Laboratory data

Experiment gives Xe2F11(AuF6) (orthorhombic) a density of 4.24 g/cm³. Experiment gives Pb(ClO3)2(H2O)1 (monoclinic) a density of 4.04 g/cm³.